Values from experiment

In the laboratory, Al2O3 (ceramic, hot pressed, 96% purity, density 3.745 g/cm3, not fully dense) shows a longitudinal speed of sound of 10.03 km/s.
According to lab measurements, Y3Fe5O12 (Ia-3d, garnet, Hill average of single-crystal elastic constants, 293 K) has a longitudinal speed of sound of 7.193 km/s.
In the laboratory, Er0.088Ho0.912Rh4B4 (polycrystal) shows a longitudinal speed of sound of 6.3 km/s.
In the laboratory, MgCO3 (magnesite) shows a longitudinal speed of sound of 8.2 km/s.
According to lab measurements, SiC (ceramic, sintered, 773 K) has a longitudinal speed of sound of 11.69 km/s.
According to lab measurements, GaAs has a longitudinal speed of sound of 4.73 km/s.
According to lab measurements, SiO2 (amorphous, fused quartz) has a longitudinal speed of sound of 5.926 km/s.
In the laboratory, Pb5Ge3O11 (hexagonal, along [100], 293 K) shows a longitudinal speed of sound of 3.01 km/s.